BiCuSeO (undoped, literature value) | measured | thermal conductivity 1 W/(m K)
Ho (in the basal plane, 150 K) | measured | thermal conductivity 12 W/(m K)
Au (113 to 973 K) | measured | thermal conductivity 290 W/(m K)
NaBr (80 K) | measured | thermal conductivity 13 W/(m K)
Au (100 K) | measured | thermal conductivity 345 W/(m K)
Al6Si2O13 (ceramic, mullite, corrected to zero porosity, 873 K) | measured | thermal conductivity 4.1 W/(m K)
Cu (Fm-3m, 200 K) | measured | thermal conductivity 413 W/(m K)
Ga (Cmce, α-Ga) | measured | thermal conductivity 34 W/(m K)
Pt0.892Rh0.108 (6 wt% Rh) | measured | thermal conductivity 35 W/(m K)
NiO (ceramic, 0% porosity, 673 K) | measured | thermal conductivity 7.1 W/(m K)
Lu (in the basal plane, 80 K) | measured | thermal conductivity 16 W/(m K)
Cu (99.96% pure, 100 K) | measured | thermal conductivity 480 W/(m K)
SiC (4e+19 carriers per cm³, p-type, Al-doped, 77 K) | measured | thermal conductivity 50 W/(m K)
Al2O3 (ceramic, 99% purity ceramic, 298 K) | measured | thermal conductivity 31 W/(m K)
Au (commercial high purity, 298 K) | measured | thermal conductivity 300 W/(m K)
Zn (P63/mmc, hcp) | measured | thermal conductivity 120 W/(m K)
Sb2Te3 | measured | thermal conductivity 3.2 W/(m K)
Y3Al5O12 (cubic) | measured | thermal conductivity 13 W/(m K)
BeO (ceramic, 2% porosity, 200 K) | measured | thermal conductivity 424 W/(m K)
Fe (Im-3m, alpha (bcc), 99.9+% purity, 273 K) | measured | thermal conductivity 84 W/(m K)
Ir (from smoothed fit to data, 200 K) | measured | thermal conductivity 151 W/(m K)
Gd (hexagonal) | measured | thermal conductivity 11 W/(m K)
NiO (Fm-3m, NaCl type, 0% porosity, 673 K) | measured | thermal conductivity 7.1 W/(m K)
Al2O3 (ceramic, packaging-grade ceramic, density 3.6 g/cm3) | measured | thermal conductivity 22 W/(m K)
Al2O3 (ceramic, 99.5% alumina) | measured | thermal conductivity 31 W/(m K)
C (Fd-3m, diamond, type IIa, insulator, 300 K) | measured | thermal conductivity 2300 W/(m K)
W (1273 K) | measured | thermal conductivity 110 W/(m K)
Pb (298 K) | measured | thermal conductivity 32 W/(m K)
BAs (p-type microrod about 1.15 um diameter, limited by defect and boundary scattering, 298 K) | measured | thermal conductivity 186 W/(m K)
BeO | measured | thermal conductivity 176 W/(m K)
H2O (ice, 233 K) | measured | thermal conductivity 2.6 W/(m K)
Ti (unalloyed, commercial, 273 to 373 K) | measured | thermal conductivity 17 W/(m K)